Experimental results

Measurements on Ti (473 K) yield a thermal conductivity of 20 W/(m K). Measurements on LiLuF4 (along c, 101 K) yield a thermal conductivity of 31.3 W/(m K). Measurements on Sn (pure, 83 K) yield a thermal conductivity of 83.7 W/(m K). Measurements on C (graphite, pyrolytic, along c, 273 K) yield a thermal conductivity of 10.6 W/(m K). Measurements on Be (473 K) yield a thermal conductivity of 150 W/(m K). By experiment, one obtains for Pt (273 to 373 K) a thermal conductivity of 69.036 W/(m K). By experiment, one obtains for Pb0.5In0.5 (approximate, alloy composition given in wt%, 273 K) a thermal conductivity of 20.2 W/(m K). Measurements on Ta4Si (293 K) yield a thermal conductivity of 8.95 W/(m K). Measurements on MoSi2 (ceramic, sintered, 0-10% porosity, 1273 K) yield a thermal conductivity of 13 W/(m K). Measurements on Sb (polycrystal, rhombohedral, 100 K) yield a thermal conductivity of 46.4 W/(m K). Measurements on Bi0.87Sb0.13 (film, n-type thin film) yield a thermal conductivity of 3.1 W/(m K). Measurements on Th (800 K) yield a thermal conductivity of 56.9 W/(m K).